## PbSe (Fm-3m, rock-salt, 300 K)
Measured results
refractive index: 4.8

## CaCO3 (Pnma, at 589 nm, aragonite, greatest principal value)
Measured results
refractive index: 1.68

## Sr(OH)2 (at 589 nm, middle principal value)
Measured results
refractive index: 1.599

## AgCl (Fm-3m, at 589 nm, rock salt)
Measured results
refractive index: 2.061